Fe0.9912Mo0.0088 (polycrystal, paramagnetic range, for Fe, 953 to 1173 K) by measurement -> diffusion prefactor D0 28.5 cm²/s
Al (interdiffusion, 0-4.49 at.% Zn, for Zn, 383 to 433 K) by measurement -> diffusion prefactor D0 0.27 cm²/s